Laboratory data

GaAs (shallow donor, low concentration, for Sn) | measured | defect level below the conduction band 0.006 eV
Si (donor, bond-centred interstitial H, approximate, for H) | measured | defect level below the conduction band 0.18 eV
GaP (donor, for Te) | measured | defect level below the conduction band 0.0895 eV
Si (Ni-related electron trap, silicided sample, for Ni) | measured | defect level below the conduction band 0.42 eV
Si (acceptor, VO(-/0), electron-irradiated, for vacancy-oxygen centre (A-centre)) | measured | defect level below the conduction band 0.16 eV
Si (donor, shallow, for P) | measured | defect level below the conduction band 0.045 eV
Ge (donor ionisation energy, for As) | measured | defect level below the conduction band 0.013 eV
Si (single acceptor, (-/0), for vacancy-oxygen pair (off-center substitutional O)) | measured | defect level below the conduction band 0.17 eV
Si (acceptor, interstitial (uncertain), for Re) | measured | defect level below the conduction band 0.07 eV
CdAs2 (donor, from Hall and resistivity activation, for In) | measured | defect level below the conduction band 0.015 eV
Ge (third acceptor, 2-/3-, substitutional, for Au) | measured | defect level below the conduction band 0.04 eV
Si (donor, for Mo) | measured | defect level below the conduction band 0.78 eV
Si (acceptor, approximate value, for P-vacancy pair (E-center)) | measured | defect level below the conduction band 0.44 eV
Si (level E250, hydrogenated n-type, for Pt-H complex) | measured | defect level below the conduction band 0.5 eV
Si (double acceptor, Zn 2-/1- level, optical threshold, for Zn, 80 K) | measured | defect level below the conduction band 0.52 eV
Si (charge transition not determined, DLTS activation energy, for TiH3 complex) | measured | defect level below the conduction band 0.55 eV